Measured properties

[experimental] Co78P22 (amorphous): magnetic order = ferromagnetic
[experimental] ErMn6Al6 (I4/mmm, ThMn12 type, rare-earth moments): magnetic order = antiferromagnetic
[experimental] Ho (low temperature, below an intermediate antiferromagnetic phase): magnetic order = ferromagnetic
[experimental] UNSe: magnetic order = ferromagnetic
[experimental] FeTe (B10, Te-deficient, about FeTe0.8 to FeTe0.9): magnetic order = antiferromagnetic
[experimental] GdTe: magnetic order = antiferromagnetic
[experimental] MnAs (nickel arsenide type): magnetic order = ferromagnetic
[experimental] CeSi1.80 (I41/amd, α-ThSi2 type): magnetic order = ferromagnetic